{"formula": "NaNO2 (at 576.2 nm, least principal value)", "source": "measured", "refractive index": 1.3455}
{"formula": "(UO2)3(SO4)2(OH)2(H2O)8 (at 589 nm, zippeite, middle principal value)", "source": "measured", "refractive index": 1.717}
{"formula": "CsH2AsO4 (at 633 nm, along c)", "source": "measured", "refractive index": 1.55}
{"formula": "Mn0.4Fe1.6SiO4 (Pnma, at 589 nm, olivine, least principal value)", "source": "measured", "refractive index": 1.82}
{"formula": "Na2H2P2O7(H2O)6 (at 589 nm, least principal value)", "source": "measured", "refractive index": 1.456}
{"formula": "Au (at 488 nm)", "source": "measured", "refractive index": 1.03}
{"formula": "KCl (at 5000 nm, sylvite)", "source": "measured", "refractive index": 1.47}
{"formula": "MgF2 (at 300 nm, tetragonal, in the basal plane)", "source": "measured", "refractive index": 1.393}
{"formula": "NH4Ce(SO4)2 (at 589 nm, prepared from aqueous solution, least principal value)", "source": "measured", "refractive index": 1.605}
{"formula": "NaF (at 10000 nm, 293 K)", "source": "measured", "refractive index": 1.238}
{"formula": "RbAl(SO4)2(H2O)12 (at 589 nm, alum, relative to air, 295 K)", "source": "measured", "refractive index": 1.4565}
{"formula": "YAlO3 (Ce-doped)", "source": "measured", "refractive index": 1.93}
{"formula": "K2S2O8 (at 589 nm, triclinic, middle principal value, 298 K)", "source": "measured", "refractive index": 1.467}
{"formula": "Na2CO3(H2O)10 (single listed value)", "source": "measured", "refractive index": 1.425}
{"formula": "CeO2 (at 589 nm)", "source": "measured", "refractive index": 2.42}
{"formula": "Ca5Si2O7(CO3)2 (P21/c, at 589 nm, tilleyite, greatest principal value)", "source": "measured", "refractive index": 1.653}
{"formula": "PbCrO4 (at 589 nm, crocoite, single listed index)", "source": "measured", "refractive index": 2.36}
{"formula": "LiNbO3 (at 632.82 nm, grown from congruent melt, Li/Nb = 0.946, along c, 293 K)", "source": "measured", "refractive index": 2.2024}
{"formula": "SiO2 (amorphous, at 404.66 nm, fused silica, 744 K)", "source": "measured", "refractive index": 1.4757}
{"formula": "InP (at 700 nm)", "source": "measured", "refractive index": 3.41}
{"formula": "NaNH4SeO4(H2O)2 (at 632.8 nm, phase I, orthorhombic, along b, 296 K)", "source": "measured", "refractive index": 1.4943}
{"formula": "Ta2O5 (film, average index)", "source": "measured", "refractive index": 2.15}
{"formula": "K3LuF6 (at 589 nm, Np' of crystal grains, may not be principal index, least principal value)", "source": "measured", "refractive index": 1.466}
{"formula": "Sr2SiO4 (at 589 nm, monoclinic, middle principal value)", "source": "measured", "refractive index": 1.732}